Reported measurements

- BaFBr (Eu-doped phosphor): density (lab-measured) 5.1 g/cm³
- NH4NO3 (ε, cubic, phase stable 125.2-169.6 C, measurement temperature uncertain): density (lab-measured) 1.594 g/cm³
- NbN (δ, cubic): density (lab-measured) 8.3 g/cm³
- LiH (X-ray density): density (lab-measured) 0.772 g/cm³
- Bi4(SiO4)3 (I-43d, eulytine, X-ray density from cell): density (lab-measured) 6.76 g/cm³
- Fe3C (Pnma, cementite, orthorhombic, from 0-30 GPa compression fit, 300 K): density (lab-measured) 7.7 g/cm³
- Bi (initial density of shock-test samples): density (lab-measured) 9.79 g/cm³
- TmFe11Ti (I4/mmm, ThMn12 type, theoretical density from lattice constants): density (lab-measured) 8.085 g/cm³